Laboratory data

- KF (at 589 nm, cubic, 298 K): refractive index (lab-measured) 1.363